Experimental results

compound	heat of fusion (measured) [kJ/mol]
Ag	11